Laboratory data

Si (intrinsic, 298 K) was studied experimentally, and its electron mobility equals 1700 cm²/(V s).
As measured, Bi12SiO20 (photocarriers, dc field 5.6 kV/cm, drift, 294 K) is found to have an electron mobility of 0.0089 cm²/(V s).
As measured, InP (3e+16 carriers per cm³, n-type, Si-doped, compensated, 297 K) is found to have an electron mobility of 3360 cm²/(V s).
As measured, SiC (4H, bulk mobility, upper value) is found to have an electron mobility of 1000 cm²/(V s).
In0.53Ga0.47As (pure material, 300 K) was studied experimentally, and its electron mobility equals 11000 cm²/(V s).
AgIn5S8 (1.4e+18 carriers per cm³, spinel, Hall, 300 K) was studied experimentally, and its electron mobility equals 4 cm²/(V s).
InP (F-43m, zincblende, 300 K) was studied experimentally, and its electron mobility equals 4500 cm²/(V s).
As measured, Al0.7Ga0.3N (1e+19 carriers per cm³, n-type, heavily Si-doped (6e19 cm-3), approximate value) is found to have an electron mobility of 25 cm²/(V s).
GaAs (film, 1e+14 carriers per cm³, undoped, OMVPE grown, Hall, 77 K) was studied experimentally, and its electron mobility equals 86000 cm²/(V s).
As measured, ZnSe (n-type, annealed in molten Zn or Cd, Hall, 80 K) is found to have an electron mobility of 1000 cm²/(V s).
SnO2 (film, 1e+19 carriers per cm³, undoped, spray pyrolysis at 400 C on glass) was studied experimentally, and its electron mobility equals 16.3 cm²/(V s).
As measured, GaAs (1e+17 carriers per cm³, doping 1e17 per cm3) is found to have an electron mobility of 4300 cm²/(V s).
GaN (film, 7e+16 carriers per cm³, 74 um thick HVPE layer, ZnO-pretreated sapphire, Hall, 293 K) was studied experimentally, and its electron mobility equals 880 cm²/(V s).
Ge (n-type, resistivity 1.0 ohm cm, 300 K) was studied experimentally, and its electron mobility equals 3500 cm²/(V s).
InSb (5.4e+15 carriers per cm³, n-type, along [112], Hall, 77 K) was studied experimentally, and its electron mobility equals 207000 cm²/(V s).
Si (Fd-3m, diamond, 300 K) was studied experimentally, and its electron mobility equals 1550 cm²/(V s).
GaP (purest available material, drift, 300 K) was studied experimentally, and its electron mobility equals 160 cm²/(V s).
GaAs (film, 1.4e+16 carriers per cm³, n-type, Ge-doped, strongly compensated, MBE at 595 C, Hall, 300 K) was studied experimentally, and its electron mobility equals 2930 cm²/(V s).
CuInS2 (5e+15 carriers per cm³, n-type, compensated, maximum of mobility versus temperature, 310 K) was studied experimentally, and its electron mobility equals 95 cm²/(V s).
As measured, PbS (impurity-free, nondegenerate, Hall, 300 K) is found to have an electron mobility of 500 cm²/(V s).
As measured, Ge0.07Ga0.93N (film, 5.5e+19 carriers per cm³, n-type, polycrystalline, RF sputtered at 150 W, nominal target composition) is found to have an electron mobility of 4 cm²/(V s).
As measured, Bi2Te3 (n-type, more lightly doped, in the basal plane, Hall, 77 K) is found to have an electron mobility of 8900 cm²/(V s).
As measured, AgCl (Hall, 89 K) is found to have an electron mobility of 370 cm²/(V s).
ZnO (film, 8e+20 carriers per cm³, Al-doped (2% Al2O3 target), 200 nm, RF sputtered at room temperature, Hall) was studied experimentally, and its electron mobility equals 13.5 cm²/(V s).